Experimental results

| composition | unit cell, experimental |
|---|---|
| ZnNiMnO4 (spinel) | a = 8.31 Å |
| ThIn3 (Pm-3m, L1_2) | a = 4.694 Å |
| TlFe2F6 (orthorhombic pyrochlore) | a = 6.97 Å, b = 7.4 Å, c = 10.18 Å |
| TbFe4P12 (Im-3, filled skutterudite) | a = 7.793 Å |
| Ca(UO2)(CO3)2(H2O)5 (meyrowitzite) | a = 12.376 Å, b = 16.087 Å, c = 20.134 Å |
| Cu2ZnSnS4 (kesterite) | a = 5.427 Å, c = 10.84 Å |
| Na3LiTi2O2(Si2O6)2(H2O)2 (lintisite) | a = 28.583 Å, b = 8.6 Å, c = 5.219 Å |
| Pb10(PO4)6(OH)2 (P63/m, apatite) | c = 7.424 Å |
| (Mg0.55Ni0.45)2(Ge0.45Si0.55)O4 (Fd-3m, spinel, synthesised at high pressure) | a = 8.157 Å |
| Ca2Mg5Si8O22F2 (fluor-tremolite, 293 K) | a = 9.781 Å, b = 18.007 Å, c = 5.267 Å |
| FeSe0.9 (P4/nmm, powder, tetragonal) | a = 3.771 Å, c = 5.528 Å |
| CaCO3(H2O) (P3121, monohydrocalcite, trigonal subcell; true supercell has a larger by sqrt(3), same c) | a = 6.093 Å, c = 7.545 Å |